Values from experiment

According to lab measurements, BaH2 (orthorhombic) has a formation enthalpy of -189.9 kJ/mol.
In the laboratory, B2O3 (298 K) shows a formation enthalpy of -1274 kJ/mol.
According to lab measurements, ReCl5 (monoclinic, 298 K) has a formation enthalpy of -361 kJ/mol.
According to lab measurements, P4O10 (H (hexagonal)) has a formation enthalpy of -3009.9 kJ/mol.
In the laboratory, CrI2 (298 K) shows a formation enthalpy of -158.3 kJ/mol.
According to lab measurements, ZnS (P63mc, wurtzite, 298 K) has a formation enthalpy of -192.9 kJ/mol.
In the laboratory, UO3(H2O)2 (powder, 298.15 K) shows a formation enthalpy of -1826.1 kJ/mol.
In the laboratory, FeBr2(NH3)6 (298 K) shows a formation enthalpy of -915.5 kJ/mol.
According to lab measurements, Ni3Sn (LT, nominal composition Ni0.74Sn0.26, 298 K) has a formation enthalpy of -99.6 kJ/mol.
According to lab measurements, Mg3Si2O5(OH)4 (clinochrysotile) has a formation enthalpy of -4361.4 kJ/mol.
According to lab measurements, K2O (298 K) has a formation enthalpy of -361.5 kJ/mol.
In the laboratory, HgCl2 (298.15 K) shows a formation enthalpy of -224.3 kJ/mol.